formula	cohesive energy (lab-measured) [eV per atom]
Sc2Se3	4.91
Zn (hcp)	1.34
Fe (Im-3m, α (bcc), 298 K)	4.13
Be (hcp)	3.32
O2 (solid, at melting point, not 0 K)	2.6
Rb	0.9
GaSb (enthalpy of atomisation)	2.99
Bi	2.15
C (Fd-3m, diamond)	7.371
SiSe2	3.61
Mo (heat of sublimation)	6.88
Ne (Fm-3m, fcc)	0.02
Ag (Fm-3m, fcc, 298 K)	2.8
U (Cmcm, α)	5.55
Ga2O3	4.63
Fe (sublimation energy)	4.31
TiN (cubic, atomization energy from thermochemical data at 298 K, 298 K)	6.63
HfB2 (hexagonal, atomization energy from thermochemical data at 298 K, 298 K)	7.24
Mo (Im-3m, bcc, sublimation enthalpy at 298 K, 298 K)	6.85
Ag (sublimation enthalpy at 298 K, 298 K)	2.9661
O (solid, heat of atomization of the solid at its melting point)	2.62
Li2O (atomization enthalpy at 298 K, from measured heats, 298 K)	3.99
CsI (bcc)	2.67
Y (0 K)	4.37